LaB6 (ceramic) was studied experimentally, and its microindentation hardness equals 27 GPa.
TiB2 (ceramic, hot-pressed, 98% dense, load 9.8 N, 573 K) was studied experimentally, and its microindentation hardness equals 15 GPa.